Reported measurements

- SiO2 (trigonal, in the basal plane): static permittivity (measured) 4.5
- NH4H2PO4 (tetragonal, point group -42m, unclamped, in the basal plane): static permittivity (measured) 56
- AlO(OH) (diaspore, at radio frequency, along b): static permittivity (measured) 8.4
- HfTiO4 (ceramic, furnace-cooled (low) form): static permittivity (measured) 35
- CaMg(CO3)2 (R-3, dolomite, at 100 MHz, in the basal plane, 293 K): static permittivity (measured) 8
- ZnS (F-43m, sphalerite, free (constant stress)): static permittivity (measured) 8.4
- PbZr0.65Ti0.35O3 (film, at 1 kHz, oriented film, along [100]): static permittivity (measured) 1040
- Eu2BaCu0.5Zn0.5O5 (ceramic, microwave frequency (GHz)): static permittivity (measured) 18
- KAlSi3O8 (orthoclase, natural mineral): static permittivity (measured) 6.2
- HfO2 (film, approximate, polycrystalline gate dielectric film): static permittivity (measured) 20
- BaTiO3 (at 1 MHz, along c, 298 K): static permittivity (measured) 168
- NaCl (powder, at 10 GHz, extrapolated from powder-resin mixtures with Lichtenecker's law, density corrected): static permittivity (measured) 5.9
- ZnS (P63mc, wurtzite, clamped, along c): static permittivity (measured) 8.5
- Al2O3 (ceramic, at 1 MHz, 99.5% purity): static permittivity (measured) 9.9
- CaCO3 (aragonite, at 400 MHz, along c): static permittivity (measured) 6.5
- K0.25Na0.75NbO3 (orthorhombic perovskite, pseudocubic direction, unpoled, along [100], 298 K): static permittivity (measured) 375